Experimental results

PbCrO4 (P21/c, crocoite) was studied experimentally, and its density equals 6.107 g/cm³.
NH4Cl (Pm-3m, sal-ammoniac) was studied experimentally, and its density equals 1.519 g/cm³.
As measured, SiO2 (amethyst) is found to have a density of 2.65 g/cm³.
Ag2Pb2Pd9S4 (tetragonal, synthetic, calculated from X-ray cell) was studied experimentally, and its density equals 9.81 g/cm³.
As measured, Cs(B2P2O8(OH)) (monoclinic) is found to have a density of 3.189 g/cm³.
Na9Sb(Ge2Te6)2 (monoclinic, X-ray density) was studied experimentally, and its density equals 4.445 g/cm³.
MnS (Fm-3m, alabandite, specific gravity of mineral) was studied experimentally, and its density equals 4 g/cm³.
Pu (Fm-3m, delta, fcc, high-temperature phase, value listed for 25 C, 1945 value, 298 K) was studied experimentally, and its density equals 16 g/cm³.
As measured, AlO(OH) (γ, böhmite) is found to have a density of 3 g/cm³.
As measured, MoSi2 (C11, tetragonal) is found to have a density of 6.24 g/cm³.
As measured, Mg6Fe2(OH)16(CO3)(H2O)4 (sjögrenite, given as specific gravity) is found to have a density of 2.11 g/cm³.
As measured, NaCa2Al4(CO3)4(OH)8Cl (P4/nmm, tunisite, measured specific gravity) is found to have a density of 2.51 g/cm³.
As measured, Ca3Fe2Si3O12 (Ia-3d, andradite, 298 K) is found to have a density of 3.859 g/cm³.
As measured, Mg2SiO4 (polycrystal, β, specimen within about 1% of X-ray density, 298 K) is found to have a density of 3.44 g/cm³.
Rb2Th(MoO4)3 (monoclinic) was studied experimentally, and its density equals 4.99 g/cm³.
Ni (Fm-3m, fcc, cast, 296 K) was studied experimentally, and its density equals 8.907 g/cm³.